KI (from cubic elastic compliances, -s12/s11, along [100]) was studied experimentally, and its Poisson's ratio equals 0.14. As measured, SiO2 (polycrystal, density 2630 kg/m3) is found to have a Poisson's ratio of 0.08. As measured, Ir is found to have a Poisson's ratio of 0.262. Ti4AlN3 (P63/mmc) was studied experimentally, and its Poisson's ratio equals 0.22. As measured, AlN is found to have a Poisson's ratio of 0.287. As measured, GeO2 (amorphous, vitreous, 77 K) is found to have a Poisson's ratio of 0.19. Cu0.53Ni0.47 (300 K) was studied experimentally, and its Poisson's ratio equals 0.32. As measured, Co0.95Pd0.05Te0.05Sb3 (polycrystal, skutterudite, doped with 0.1 at% Ce) is found to have a Poisson's ratio of 0.231.